Reported measurements

By experiment, one obtains for Na0.95MoO3 (Pm-3m) a unit cell of a = 3.85 Å.
Measurements on ZrSi0.7AsTe0.3 (approximate composition from microprobe) yield a unit cell of a = 3.7 Å, c = 8.35 Å.
By experiment, one obtains for BiVO4 (powder, monoclinic scheelite) a unit cell of a = 5.19 Å, b = 5.09 Å, c = 11.66 Å.
Measurements on Pb(UO2)(TeO3)2 (moctezumite) yield a unit cell of a = 7.82 Å, b = 7.07 Å, c = 13.84 Å.